Reported measurements

[measured] Er1.2Ba0.8CuO4 (oxygen content 4-delta, for Er): effective paramagnetic moment = 8.7 μB
[measured] Eu2B2(SO4)6 (Van Vleck paramagnet, typically evaluated at 300 K, for Eu): effective paramagnetic moment = 3.05 μB
[measured] CeIr2Si2 (I-CeIr2Si2, for Ce): effective paramagnetic moment = 2.05 μB
[measured] EuO (n_eff from susceptibility at 300 K, for Eu, 300 K): effective paramagnetic moment = 7.94 μB
[measured] U3O8 (for U): effective paramagnetic moment = 1.39 μB
[measured] TmAs (approximate, for Tm): effective paramagnetic moment = 7.6 μB
[measured] Fe0.11Co0.89As3 (Im-3, skutterudite, for Fe): effective paramagnetic moment = 2.71 μB
[measured] Ce2Ni0.9Pd1.1Sn (Immm, W2CoB2 type, Curie-Weiss fit above 80 K with Pauli term, for Ce): effective paramagnetic moment = 2.54 μB
[measured] AgPdF6 (approximate value, for Ag, 77 to 297 K): effective paramagnetic moment = 1.96 μB
[measured] Sc (for Sc): effective paramagnetic moment = 1.8 μB
[measured] Al65Cu20Fe15 (Pm-3m, film, CsCl structure, all moment assigned to Fe, for Fe): effective paramagnetic moment = 0.24 μB
[measured] MnMoO4 (Curie-Weiss fit above 30 K, for Mn): effective paramagnetic moment = 5.3 μB
[measured] TbAl2 (for Tb): effective paramagnetic moment = 9.81 μB
[measured] Nd (P63/mmc, α, for Nd, 298 K): effective paramagnetic moment = 3.45 μB
[measured] TmTe (sample with about 6% Tm3+, for Tm): effective paramagnetic moment = 4.73 μB
[measured] TbNi2B2C (for Tb, in the basal plane, 20 to 300 K): effective paramagnetic moment = 9.7 μB
[measured] UAs2 (P4/nmm, for U): effective paramagnetic moment = 2.9 μB
[measured] BaMnF6 (for Mn, 300 K): effective paramagnetic moment = 3.8 μB
[measured] KCr(SO4)2(H2O)12 (for Cr): effective paramagnetic moment = 3.83 μB
[measured] CeRh4Sb9Sn3 (Im-3, filled skutterudite, for Ce, 100 to 200 K): effective paramagnetic moment = 2.7 μB
[measured] CrCl3 (for Cr): effective paramagnetic moment = 3.81 μB
[measured] VO2 (fit above the 350 K transition, corrected for 3% V2O3 impurity, for V, 362 to 680 K): effective paramagnetic moment = 2.1 μB
[measured] U3As4 (for U): effective paramagnetic moment = 2.81 μB
[measured] MnS2 (for Mn): effective paramagnetic moment = 6.3 μB
[measured] MnCl3 (for Mn): effective paramagnetic moment = 5.19 μB
[measured] CrCl2(H2O)4 (for Cr, 323.8 K): effective paramagnetic moment = 4.97 μB
[measured] Gd2O3 (for Gd, 293 K): effective paramagnetic moment = 7.95 μB
[measured] UGaNi (polycrystal, modified Curie-Weiss fit, for U): effective paramagnetic moment = 2.71 μB
[measured] NdRu4As12 (filled skutterudite, Curie-Weiss fit below 10 K, for Nd): effective paramagnetic moment = 2.21 μB
[measured] ReCl4 (from chi*T after subtracting temperature-independent term 230e-6, for Re, 87 K): effective paramagnetic moment = 1.13 μB
[measured] NdIr4P9Ge3 (Im-3, filled skutterudite, for Nd): effective paramagnetic moment = 2.54 μB
[measured] Fe4(Fe(CN)6)3 (powder, Prussian Blue, per high-spin Fe(III); hydrate with 14-16 H2O per formula unit, for Fe, 10 to 300 K): effective paramagnetic moment = 5.98 μB